Experimental results

Pb (bulk metal) | measured | Debye temperature 94 K
Si (Fd-3m, diamond, 300 K) | measured | Debye temperature 640 K